Reported measurements

| composition | Schottky barrier for electrons [eV], measured |
|---|---|
| GaAs ((100) face, 1e+17 carriers per cm³, Ti/Pt/Au contact annealed at 400 C, ideality factor 1.2, with Ti) | 0.72 |
| GaN (with Ir) | 1.12 |
| SiC (P63mc, (000-1) face, 4H, n-type, with Ni) | 1.6 |
| Si ((111) face, type B epitaxial NiSi2, with NiSi2) | 0.79 |
| Si ((111) face, type B epitaxial interface, possibly 7-fold, with CoSi2) | 0.5 |
| In0.53Ga0.47As (n-type, thin interfacial SiO2 layer) | 0.19 |
| Si ((111) face, zero-bias barrier, vacuum-cleaved surface, with Au) | 0.73 |
| Si (with PtSi) | 0.85 |
| SiC (P63mc, 6H, Si-face, monolayer graphene contact, CVD, with C) | 0.35 |
| SrTiO3 (Nb-doped, 0.5 wt%, with SrRuO3, 298 K) | 1.31 |
| GaAs (sputtered contact, with TaSi) | 0.78 |
| Si (n-type, baseline device without purposeful interfacial oxide, with Pd) | 0.73 |
| Si ((111) face, n-type, epitaxial single-crystal CoSi2, with CoSi2) | 0.65 |
| Al2O3 (film, passive film grown on the metal, in electrolyte, with Al) | 2 |
| Y2O3 (film, passive or anodic film on its parent metal, in electrolyte, with Y) | 2.1 |
| SiO2 (amorphous, film, relative to Al barrier set at 3.2 eV, with Mg) | 2.4 |
| Si (n-type Si, with HfSi2) | 0.54 |
| Si (n-type, about 0.5 ohm cm, with Ag) | 0.79 |
| SiC (F-43m, film, (100) face, 3C, as deposited, grown on Si, with Pt) | 0.95 |
| GaN (approximate value, with Ni) | 1 |
| Si ((111) face, annealed 500 °C 1 h, quenched; inhomogeneous interface; image-force corrected, with Al) | 0.71 |
| GaAs (amorphous sputtered silicide, annealed 450 C 2 min, with TaSi2) | 0.79 |
| CdSe (n-type, with Au, 300 K) | 0.49 |
| GaP ((-1-1-1) face, n-type, chemically etched surface, with Au, 300 K) | 1.18 |
| GaAs (film, (001) face, 2e+17 carriers per cm³, n-type, (2x4) As-rich surface, no interfacial superstructure, with Al) | 0.82 |
| SiO2 (amorphous, film, relative to Al barrier set at 3.2 eV, with Ag) | 4.2 |
| CdS (n-type, chemically prepared surface, with Cu, 300 K) | 0.41 |
| SiC (P63mc, 4H, mean barrier, annealed at 500 C, with W, 303 to 448 K) | 1.28 |
| SiC (P63mc, (0001) face, 6H, n-type, interface formed at 400 C, with Cu) | 1.12 |
| GaAs (film, 1e+16 carriers per cm³, MOCVD-grown GaAs, metal deposited in UHV, with Zr) | 0.77 |
| GaAs ((100) face, n-type, chemically etched surface, with W, 300 K) | 0.73 |
| Hg0.3Cd0.7Te ((111) face, Br:HBr etched surface, with Sb, 293 K) | 0.74 |